Measured properties

Task: give the experimental result for Sb2O3 (Pccn, at 589 nm, valentinite, anisotropic crystal).
Answer: refractive index 2.35

Task: give the experimental result for LiB3O5 (at 404.7 nm, greatest principal value).
Answer: refractive index 1.6353

Task: give the experimental result for K2Mg2(SO4)3 (at 589 nm, langbeinite).
Answer: refractive index 1.53

Q: What refractive index has been measured for NH4H2AsO4 (at 486.1 nm, tetragonal, paraelectric, along c)?
A: 1.5296.

Q: What refractive index has been measured for (NH4)5Fe3(SO4)6O(H2O)7 (P-1, at 589 nm, carlsonite, middle principal value)?
A: 1.585.

Q: What refractive index has been measured for SiO2 (amorphous, fused silica, over 0.5 to 0.7 um)?
A: 1.46.

Task: give the experimental result for ZnS (β).
Answer: refractive index 2.37

Q: What refractive index has been measured for SiO2 (amorphous, at 129166 nm)?
A: 1.9626.

Task: give the experimental result for CdTe (polycrystal, approximate, hot-pressed, infrared).
Answer: refractive index 2.7

Q: What refractive index has been measured for Na8Sn5O2S12(H2O)32 (at 589 nm, average index)?
A: 1.79.

Task: give the experimental result for Zn3(AsO4)2(H2O)2 (at 589 nm, warikahnite).
Answer: refractive index 1.753

Q: What refractive index has been measured for LiRbPt(CN)4(H2O)3 (at 589 nm, least principal value)?
A: 1.6204.